Experimental results

composition, source, saturation magnetisation [T]
"BaZnFe6O11 (Y-type hexaferrite, 298 K)", measured, 0.255
"Fe50Ni50 (saturation flux density, quasi-static, 300 K)", measured, 1.6
"BaZn2Fe16O27 (W-type hexaferrite, 300 K)", measured, 0.533
Fe (saturation induction), measured, 2.15